Fe (300 K) by measurement -> saturation magnetisation 2.1 T
Y3Ga0.9In0.15Fe3.95O12 (garnet, 293 K) by measurement -> saturation magnetisation 0.046 T
Ni by measurement -> saturation magnetisation 0.63 T
Ni3Fe (298 K) by measurement -> saturation magnetisation 1.1 T
DyFeO3 (orthoferrite, weak net moment of canted antiferromagnet) by measurement -> saturation magnetisation 0.013 T
Fe4N (film, γ', 170 nm epitaxial film on MgO) by measurement -> saturation magnetisation 1.8 T
Co (0 K) by measurement -> saturation magnetisation 1.8 T
Ni (Fm-3m, fcc, saturation flux density) by measurement -> saturation magnetisation 0.6 T
Lu1.8Sm1.2Fe5O12 (film) by measurement -> saturation magnetisation 0.17 T
Fe0.737Si0.164Al0.099 (Sendust, nominal composition) by measurement -> saturation magnetisation 1.1 T
CoFe2O4 (Fd-3m, spinel, 0 K) by measurement -> saturation magnetisation 0.6 T
Co (extrapolated to 0 K, 0 K) by measurement -> saturation magnetisation 1.8 T
Y1.15Gd0.99Yb0.86Fe4.16Ga0.84O12 (Ia-3d, film, garnet, 298 K) by measurement -> saturation magnetisation 0.016 T
Ni70Fe27B3 (film, electroless plated, saturation flux density) by measurement -> saturation magnetisation 1 T
Co75Si15B10 (amorphous) by measurement -> saturation magnetisation 0.7 T
CuFe2O4 (inverse spinel) by measurement -> saturation magnetisation 0.17 T
Tb3Fe5O12 (film, garnet, sol-gel film annealed at 900 C, 18 nm grains, with voids, 298 K) by measurement -> saturation magnetisation 0.016 T
Y3AlFe4O12 (garnet) by measurement -> saturation magnetisation 0.05 T
In1.88Cr0.12O3 (Ia-3, film, bixbyite, nominal 6% Cr-doped In2O3, pulsed laser deposited on Si, oxygen-deficient) by measurement -> saturation magnetisation 0.049 T
Fe3Co72P16B6Al3 (amorphous, 298 K) by measurement -> saturation magnetisation 0.63 T
Dy (0 K) by measurement -> saturation magnetisation 3.7 T
Sm0.85Tm2.15Fe5O12 (film, garnet) by measurement -> saturation magnetisation 0.14 T
BaFe12O19 (polycrystal, M-type hexaferrite) by measurement -> saturation magnetisation 0.47 T
LaCo5 (P6/mmm, CaCu5 type) by measurement -> saturation magnetisation 0.91 T